According to lab measurements, MnCl2 (for Mn) has an effective paramagnetic moment of 5.7 μB.
In the laboratory, Mn2Ga (h, for Mn, 1113 to 1163 K) shows an effective paramagnetic moment of 4.43 μB.
In the laboratory, Cs2CoCl4 (for Co, 300 K) shows an effective paramagnetic moment of 4.6 μB.
In the laboratory, CaRuO3 (GdFeO3 type, orthorhombic, for Ru, 90 to 300 K) shows an effective paramagnetic moment of 2.92 μB.
According to lab measurements, TbFeSi (P4/nmm, PbFCl type, for Tb) has an effective paramagnetic moment of 9.62 μB.
According to lab measurements, Fe2O3 (amorphous, film, sample with Néel temperature 100 K, for Fe) has an effective paramagnetic moment of 3 μB.
According to lab measurements, MnAs0.88P0.12 (P63/mmc, NiAs type, Curie-Weiss fit above 450 K, high-spin state, for Mn) has an effective paramagnetic moment of 4.55 μB.
According to lab measurements, MnWO4 (P2/c, monoclinic, for Mn) has an effective paramagnetic moment of 5.83 μB.
According to lab measurements, CuBr2 (monoclinic, for Cu) has an effective paramagnetic moment of 1.9 μB.
In the laboratory, UOSe (P4/nmm, PbFCl type, Curie-Weiss fit above 300 K transition, for U) shows an effective paramagnetic moment of 3.3 μB.
According to lab measurements, GdAs (approximate, for Gd) has an effective paramagnetic moment of 7.9 μB.
According to lab measurements, DyBa2Cu3O7 (oxygen deficiency delta unspecified; Curie-Weiss fit, for Dy) has an effective paramagnetic moment of 11.87 μB.
According to lab measurements, K2PbCo(NO2)6 (low-spin Co(II), for Co) has an effective paramagnetic moment of 1.8 μB.
According to lab measurements, CsRu(SO4)2(H2O)12 (polycrystal, β-alum, for Ru, 2.6 to 200 K) has an effective paramagnetic moment of 1.92 μB.
In the laboratory, GdB4 (for Gd, 82 to 300 K) shows an effective paramagnetic moment of 8.07 μB.
According to lab measurements, Y2Ni6.7 (for Ni) has an effective paramagnetic moment of 0.826 μB.